Values from experiment

Experiment gives FeF2 a Néel temperature of 80 K.
Experiment gives TiFe2O4 (Fd-3m, spinel) a Néel temperature of 120 K.
Experiments find that K2Mn3(OH)2(VO4)2 (C2/m) has a Néel temperature of 50 K.
Experiment gives Mn0.75Zn0.25F2 a Néel temperature of 46.2 K.